Reported measurements

By experiment, one obtains for Cu1.4Mo6Se8 (Chevrel) a superconducting temperature of 5.8 K.
By experiment, one obtains for LuBa2Cu3O7 (film, fully oxygenated O7-δ, 300 nm epitaxial film on LaAlO3) a superconducting temperature of 87 K.
Measurements on Bi (film, thin film) yield a superconducting temperature of 6.11 K.
Measurements on V3Si (Pm-3n, beta-W type) yield a superconducting temperature of 16.9 K.
By experiment, one obtains for Pd7P3 (β, rhombohedral) a superconducting temperature of 1 K.
By experiment, one obtains for Mo3Ge (Pm-3n, film, A15, as-deposited, evaporated) a superconducting temperature of 1.45 K.
By experiment, one obtains for RbCr3As3 (P63/m, bulk sample, zero field) a superconducting temperature of 7.25 K.
Measurements on TlBa2CaCu2O7 (tetragonal Tl-1212) yield a superconducting temperature of 90 K.
By experiment, one obtains for Hg0.7Cr0.3Sr2CuO4.15 a superconducting temperature of 60 K.
By experiment, one obtains for Bi2Sr2CaCu2O8 (film, 2212, polycrystalline film on MgO, minor 2223 phase present) a superconducting temperature of 80 K.
Measurements on LaO0.9F0.2FeAs (nominal composition) yield a superconducting temperature of 29 K.
Measurements on Nd1.85Ce0.15CuO4 (electron-doped) yield a superconducting temperature of 24 K.
Measurements on In3Sn (approximate) yield a superconducting temperature of 5.5 K.
By experiment, one obtains for NdFeAsO0.89F0.11 a superconducting temperature of 48 K.
By experiment, one obtains for FeSe0.5Te0.5 (film, PLD film on LaMnO3-buffered Hastelloy tape) a superconducting temperature of 17 K.
By experiment, one obtains for Al (Fm-3m, fcc) a superconducting temperature of 1.176 K.